formula	elastic constant C23 (experimental) [GPa]
U (α-U)	108
Mg1.8Fe0.2SiO4 (olivine, 700 K)	72
PbMg0.24Nb0.48Ti0.28O3 (PMN-28%PT, orthorhombic-type constants, constant electric field)	96
Mn2SiO4 (300 K)	92
KNO3 (293 K)	9.2
Ba2NaNb5O15 (orthorhombic)	52
SrSO4 (celestite, 298 K)	62
Fe2SiO4 (fayalite, average of four dynamical data sets, 298 K)	92
NH4LiSO4 (II, 295.15 K)	23